Reported measurements

Measurements on ZnO (hexagonal, class 6mm) yield an elastic constant C66 of 44.3 GPa.
Measurements on HIO3 (α) yield an elastic constant C66 of 15.8 GPa.
By experiment, one obtains for Mg0.845Fe0.155SiO3 (bronzite (orthopyroxene), 84.5 percent MgSiO3) an elastic constant C66 of 79 GPa.